Band gap
- PbBi2Se4: 0.32 eV
- Bi2ZnOB2O6: 3.03 eV